[experimental] PtTe2 (P-3m1, CdI2 type, for Pt-Te): bond length = 2.66 Å
[experimental] Ca2P2O7 (P41, β, to bridging oxygen, first anion, metastable phase, for P-O, 298 K): bond length = 1.64 Å
[experimental] Mo3Si (Pm-3n, V3Si type, for Mo-Mo): bond length = 2.44 Å
[experimental] Al2Si2O5(OH)4 (kaolinite, average, octahedral Al, for Al-O): bond length = 1.93 Å
[experimental] KAgO (I-4, tetragonal, shorter of two K-O distances, for K-O): bond length = 2.64 Å
[experimental] VF5 (shorter of the listed distances for this pair, for V-F): bond length = 1.65 Å
[experimental] W2C (for W-C): bond length = 2.15 Å
[experimental] Xe2AuF17 (average over the AuF6 octahedron, for Au-F): bond length = 1.86 Å
[experimental] (NH4)2SeCl6 (cubic, for Se-Cl): bond length = 2.38 Å
[experimental] Cd (for Cd-Cd, 294 K): bond length = 2.9788 Å
[experimental] Ag3CuS2 (I41/amd, jalpaite, Ag1 site, two nearest S, for Ag-S, 298 K): bond length = 2.53 Å
[experimental] LiAlSi2O6 (P43212, β-spodumene, mean, for Li-O): bond length = 2.081 Å